Laboratory data

Experiments find that MgSO4(H2O)4 (water H2O(2), first H, for O-H) has a bond length of 0.968 Å.
Experiment gives PdCl2 (four-coordinate metal, for Pd-Cl) a bond length of 2.31 Å.
Experiments find that MoOF4 (P21/c, monoclinic, mean of non-bridging Mo-F bonds, for Mo-F) has a bond length of 1.84 Å.
Experiments find that CrF2 (rutile type, other two of the six M-X bonds, for Cr-F) has a bond length of 2.43 Å.
Experiment gives CaWO4 (I41/a, scheelite, for W-O) a bond length of 1.784 Å.
Experiment gives (PCl4)(Re2Cl9) (metal-metal bond within Re2Cl9 anion, for Re-Re) a bond length of 2.72 Å.
Experiments find that BaNiY2O5 (Immm, shorter of two Ni-O distances, for Ni-O) has a bond length of 1.88 Å.
Experiments find that Tl2Cu(SO4)2(H2O)6 (P21/c, Tutton salt, shortest bond of Jahn-Teller distorted octahedron, for Cu-O) has a bond length of 1.957 Å.
Experiment gives K3B3O6 (to outer (unshared) oxygen atoms of B3O6 ring, for B-O) a bond length of 1.33 Å.
Experiments find that FeOCl (Pmmn, FeOCl type, for Fe-Cl) has a bond length of 2.37 Å.
Experiments find that UNiCuSi2 (I4/mmm, ThCr2Si2 type, for U-(Ni,Cu)) has a bond length of 3.136 Å.
Experiment gives BeSe (for Be-Se) a bond length of 2.225 Å.
Experiments find that K2FeF5 (Pna21, orthorhombic, Pn2_1a, mean, bridging F, for Fe-F) has a bond length of 2.02 Å.
Experiments find that Nd0.5Ca0.5MnO3 (charge-ordered, long bond in ab plane, for Mn-O, along [-110], 10 K) has a bond length of 2.02 Å.
Experiments find that KMnCl3(H2O)2 (shortest of several Mn-Cl distances, for Mn-Cl) has a bond length of 2.482 Å.
Experiment gives Na3Li3Al2F12 (cryolithionite, garnet structure, average over AlF6 octahedron, for Al-F) a bond length of 1.807 Å.
Experiments find that NdBa2Cu3O6.85 (Pmmm, orthorhombic, Cu(1)-O(5), O site mostly vacant, for Cu-O) has a bond length of 1.934 Å.
Experiment gives Hg3Te2Cl2 (I213, cubic, for Hg-Te) a bond length of 2.65 Å.
Experiments find that Na3Li5Mn5O9 (R-3m, for Li-O) has a bond length of 1.98 Å.
Experiments find that Pd5B2 (C2/c, for B-Pd) has a bond length of 2.18 Å.
Experiment gives Ar (Fm-3m, fcc, very low temperature, for Ar-Ar) a bond length of 3.75 Å.
Experiment gives BN (hexagonal, within the layer, for B-N) a bond length of 1.446 Å.
Experiment gives Lu2Pt3Al4 (Pnma, Ce2Ir3Sb4 type, shortest Pt-Al distance, for Pt-Al) a bond length of 2.476 Å.
Experiments find that LiNH2 (I-4, tetragonal, for N-H) has a bond length of 0.986 Å.